Measured properties

Mo2C was studied experimentally, and its Young's modulus equals 544 GPa.
As measured, NbC (cubic, 300 to 700 K) is found to have a Young's modulus of 500 GPa.
As measured, Zn (commercially pure) is found to have a Young's modulus of 110 GPa.
Tb was studied experimentally, and its Young's modulus equals 58 GPa.
Cr2AlC (polycrystal, parallel to compaction direction, sample density 4.94 g/cm3) was studied experimentally, and its Young's modulus equals 282 GPa.
As measured, Ta (Im-3m, bcc, 293 K) is found to have a Young's modulus of 185 GPa.
As measured, Cr0.52Al0.48N (film, Poisson ratio taken as 0.25) is found to have a Young's modulus of 445 GPa.
CdSnAs2 was studied experimentally, and its Young's modulus equals 75 GPa.
As measured, Si1.8Al4.2O4.2N3.8 (ceramic, β-Sialon) is found to have a Young's modulus of 200 GPa.
As measured, Ti (fully dense, 0% porosity) is found to have a Young's modulus of 105 GPa.
As measured, H2O (ice, static) is found to have a Young's modulus of 8 GPa.
As measured, SiC (ceramic, mixed 4H/6H, powder with 0.38 wt% O, 3.18 g/cm3) is found to have a Young's modulus of 437 GPa.
TiAl (P4/mmm, polycrystal, L1_0 (gamma), single-phase, composition off-stoichiometric, as extruded, 1273 K) was studied experimentally, and its Young's modulus equals 96 GPa.
As measured, In (293 K) is found to have a Young's modulus of 11 GPa.
As measured, Ti is found to have a Young's modulus of 110 GPa.
As measured, Si3N4 (ceramic, hot-pressed, 1473 K) is found to have a Young's modulus of 230 GPa.
SiC (typical for reinforcement particles) was studied experimentally, and its Young's modulus equals 450 GPa.
MoBe12 (1533 K) was studied experimentally, and its Young's modulus equals 103 GPa.
Si (polycrystal, 298 K) was studied experimentally, and its Young's modulus equals 164 GPa.
As measured, Be (filament, 698 K) is found to have a Young's modulus of 290 GPa.
Ti (polycrystal, 298 K) was studied experimentally, and its Young's modulus equals 103 GPa.
As measured, Rh (Fm-3m, fcc) is found to have a Young's modulus of 372 GPa.
AlN (ceramic) was studied experimentally, and its Young's modulus equals 274 GPa.
As measured, Gd (α, 298 K) is found to have a Young's modulus of 55 GPa.